Experimental results

- FeH (P63/mmc, ε' (double hcp)): magnetic order (experimental) ferromagnetic
- Ni52Mn16Fe8Ga24: magnetic order (experimental) ferromagnetic
- BiFeO3 (cycloidal spin modulation, 620 A period): magnetic order (experimental) antiferromagnetic
- Cu2MnAl (β, ordered Heusler): magnetic order (experimental) ferromagnetic